Experimental results

Q: What ordered moment has been measured for La2CuO4 (orthorhombic, for Cu)?
A: 0.5 μB.

Task: give the experimental result for UGeTe (I4/mmm, UGeTe type, for U).
Answer: ordered moment 1.5 μB

Q: What ordered moment has been measured for YBa2Cu3O6 (powder, tetragonal, low temperature, for Cu)?
A: 0.5 μB.

Q: What ordered moment has been measured for SrHo2O4 (CaFe2O4 type, Ho2 site, k = (0,0,1/2), quasi-long-range order, for Ho, along b)?
A: 7.7 μB.

Q: What ordered moment has been measured for Mn3O4 (I41/amd, hausmannite, tetrahedral A site, for Mn, 4.7 K)?
A: 4.3 μB.

Task: give the experimental result for TmAl (Pbcm, site II, for Tm, 4.2 K).
Answer: ordered moment 5.5 μB

Q: What ordered moment has been measured for GdBa2Cu3O7 (Gd sublattice, for Gd, along c)?
A: 7.4 μB.

Q: What ordered moment has been measured for U(Pt0.99Pd0.01)3 (extrapolated to 0 K, large-moment phase, annealed, for U)?
A: 0.11 μB.

Q: What ordered moment has been measured for CeRh2Ge2 (incommensurate longitudinal modulation, for Ce, along c)?
A: 2.2 μB.

Q: What ordered moment has been measured for DyMo6S8 (for Dy, along [111])?
A: 8.8 μB.

Task: give the experimental result for Mn3Pt (F-phase, high-temperature magnetic phase, for Mn, 400 K).
Answer: ordered moment 3.4 μB

Task: give the experimental result for TmRh2Si2 (for Tm).
Answer: ordered moment 4.2 μB